compound	unit cell (experimental)
Sr(Cd0.5Re0.5)O3 (perovskite type, orthorhombic)	a = 5.73 Å, b = 8.16 Å, c = 5.81 Å
BiFeO3 (film, rhombohedral perovskite, annealed at 450 C; short hexagonal cell, half the usual c)	c = 6.917 Å
Pb(Zn0.333Nb0.667)0.2(Zr0.5Ti0.5)0.8O3 (ceramic, tetragonal perovskite, doped with 0.2 wt% CoCO3, coexists with rhombohedral phase)	a = 3.998 Å, c = 4.039 Å
CuAl6(PO4)4(OH)8(H2O)4 (turquoise)	a = 7.48 Å, b = 9.95 Å, c = 7.68 Å
LiNi0.5Ti0.5O2 (LiFeO2 type)	a = 4.144 Å
CuZn2AlTe4 (F-43m, sphalerite)	a = 6.043 Å
ZnFe2O4 (Fd-3m, powder, spinel, furnace reacted at 800 C, slightly off stoichiometry, about 5% unreacted oxides, 298 K)	a = 8.44 Å
Ag2S (acanthite)	a = 4.231 Å, b = 6.93 Å, c = 9.526 Å
KCl (face-centred cubic)	a = 6.29 Å
Fe3Al (Fm-3m, D0_3)	a = 5.791 Å
HgBa2CaCu2O6 (tetragonal Hg-1212)	a = 3.85 Å, c = 12.66 Å
K2MnF6 (powder, hexagonal)	a = 5.67 Å
(NH4)GaPO4(OH) (monoclinic)	a = 8.564 Å, b = 6.039 Å, c = 4.488 Å
Tl2GeS3 (triclinic)	c = 8.55 Å
Li2ThN2 (P-3)	a = 6.388 Å
B5H9 (I4mm, tetragonal)	a = 7.16 Å, c = 5.38 Å
Ni50.3Mn26.9Ga22.8 (Fm-3m, polycrystal, L21 austenite, as-spun fibre, 298 K)	a = 5.83 Å
FeTe (tetragonal, 80 K)	c = 6.252 Å
GeS2 (C44 type)	a = 11.691 Å, b = 22.41 Å
Fe(UO2)2(AsO4)2(H2O)8 (P4/nmm, meta-kahlerite)	a = 7.16 Å, c = 8.62 Å
Cs2PtF6 (powder, hexagonal)	a = 6.22 Å, c = 5.01 Å
CrB2	a = 2.973 Å, c = 3.071 Å
InN	a = 3.533 Å, c = 5.692 Å
KAl3(SO4)2(OH)6 (alunite)	a = 6.96 Å, c = 17.35 Å